formula & method & elastic constant C11 [GPa] \\
\hline
NH4Cl (solid, 300 K) & experiment & 37 \\
Zr (P63/mmc, α (hcp), adiabatic, 298 K) & experiment & 143.68 \\